{"formula": "Ta3Ni2AlC (Fd-3m, η-carbide type)", "source": "measured", "unit cell": "a = 11.49 Å"}
{"formula": "Bi2O3 (α)", "source": "measured", "unit cell": "a = 5.84 Å, b = 8.16 Å, c = 7.5 Å"}
{"formula": "Tb2Ge3Se9 (orthorhombic)", "source": "measured", "unit cell": "a = 6.66 Å, b = 11.81 Å, c = 22.3 Å"}
{"formula": "ZnTm2S4 (olivine type)", "source": "measured", "unit cell": "a = 13.23 Å"}
{"formula": "TiO (P6/mmm, hexagonal)", "source": "measured", "unit cell": "a = 4.99 Å, c = 2.88 Å"}
{"formula": "PdGa (P213, FeSi type (B20))", "source": "measured", "unit cell": "a = 4.88 Å"}
{"formula": "BN (E-BN (explosion phase))", "source": "measured", "unit cell": "a = 11.14 Å, b = 8.06 Å, c = 7.4 Å"}
{"formula": "Ti (Im-3m, β, bcc, above 880 C)", "source": "measured", "unit cell": "a = 3.32 Å"}
{"formula": "SrSnO3 (orthorhombic perovskite)", "source": "measured", "unit cell": "a = 5.71 Å, b = 5.7 Å, c = 8.06 Å"}
{"formula": "Cd0.035Mn0.965Se (Fm-3m, NaCl type, solid solution at the miscibility limit, equilibrated at 500 C)", "source": "measured", "unit cell": "a = 5.47 Å"}
{"formula": "NaK2AlP2 (orthorhombic)", "source": "measured", "unit cell": "a = 14.52 Å, b = 6.61 Å, c = 6.29 Å"}
{"formula": "Mg (P63/mmc, hexagonal, Mg phase of Mg-Ca-Zr alloy substrate)", "source": "measured", "unit cell": "a = 3.21 Å, c = 5.21 Å"}
{"formula": "Y2O3 (bcc)", "source": "measured", "unit cell": "a = 10.6 Å"}
{"formula": "PbFe3(PO4)(SO4)(OH)6 (corkite)", "source": "measured", "unit cell": "c = 16.82 Å"}
{"formula": "VSi2 (P6222, C40 (CrSi2 type))", "source": "measured", "unit cell": "a = 4.57 Å, c = 6.37 Å"}
{"formula": "ZnIn2S4 (polytype XIV)", "source": "measured", "unit cell": "c = 172.76 Å"}
{"formula": "BaTi2O5 (polycrystal)", "source": "measured", "unit cell": "a = 16.89 Å, b = 3.93 Å, c = 9.41 Å"}
{"formula": "CuIn0.929Ga0.071S2 (I-42d, film, chalcopyrite, electrodeposited, annealed, Ga fraction from EDX, In2O3 also present)", "source": "measured", "unit cell": "a = 5.5 Å, c = 11.04 Å"}
{"formula": "TiCl3 (α, hexagonal axes of rhombohedral cell)", "source": "measured", "unit cell": "a = 6.12 Å, c = 17.5 Å"}
{"formula": "Pb2Sb2S5 (monoclinic)", "source": "measured", "unit cell": "b = 4.01 Å"}
{"formula": "ZnAl2S4 (β, orthorhombic)", "source": "measured", "unit cell": "a = 12.82 Å, b = 7.5 Å, c = 6.1 Å"}
{"formula": "HBO2 (monoclinic β, P21/a setting)", "source": "measured", "unit cell": "c = 6.77 Å"}
{"formula": "PtGeS (orthorhombic)", "source": "measured", "unit cell": "a = 5.86 Å, b = 5.9 Å, c = 5.83 Å"}
{"formula": "Pb3Sb2S6 (orthorhombic)", "source": "measured", "unit cell": "a = 11.4 Å"}